Laboratory data

Task: give the experimental result for Cs2(UO2)4(SeO3)5(H2O)2 (P21/n setting).
Answer: monoclinic angle β 90.393 °

Task: give the experimental result for Pb2TeO5 (ottoite).
Answer: monoclinic angle β 91.33 °

Task: give the experimental result for Tm3F(Si3O10) (fluorthalenite type).
Answer: monoclinic angle β 97.185 °

Q: What monoclinic angle β has been measured for Mg3Si2O5(OH)4 (lizardite)?
A: 90 °.

Q: What monoclinic angle β has been measured for Cu6PbO2(SeO3)2Cl5 (allochalcoselite)?
A: 119.28 °.

Task: give the experimental result for Cs11O3 (223 K).
Answer: monoclinic angle β 100.42 °

Q: What monoclinic angle β has been measured for CeB5O8(OH)NO3(H2O)3?
A: 90.24 °.

Task: give the experimental result for S4N4HSnCl5(H2O).
Answer: monoclinic angle β 101.86 °